Values from experiment

(NH4)6Sb4F12(SO4)3 (P3, trigonal, 153 K) | experimental | unit cell a = 16.99 Å, c = 7.51 Å
Lu2Fe16Ru (hexagonal, 298 K) | experimental | unit cell c = 8.31 Å
NaScF4 (hexagonal) | experimental | unit cell a = 12.97 Å, c = 9.27 Å
CuCN (orthorhombic) | experimental | unit cell a = 12.79 Å, b = 18.14 Å, c = 7.82 Å
GdNi5Ge3 (YNi5Si3 type) | experimental | unit cell a = 19.07 Å, b = 3.88 Å, c = 6.79 Å
Tb2O2SO4 (powder, orthorhombic) | experimental | unit cell c = 12.89 Å
HfS2 (octahedral) | experimental | unit cell a = 3.63 Å, c = 5.84 Å
NiSe1.225 (powder, monoclinic, distorted NiAs type, 293 K) | experimental | unit cell a = 6.24 Å, b = 3.63 Å
ZnSO4(H2O) (gunningite) | experimental | unit cell a = 6.92 Å, b = 7.59 Å, c = 7.63 Å
Ga3K (I-4m2, Ga3Rb type) | experimental | unit cell a = 6.27 Å
EuCdGeS4 (orthorhombic) | experimental | unit cell a = 10.27 Å, b = 10.18 Å, c = 6.44 Å
In2Pb4Bi4S13 (znamenskyite, natural mineral, b and c axes interchanged relative to synthetic setting) | experimental | unit cell a = 21.33 Å, b = 26.43 Å, c = 4.01 Å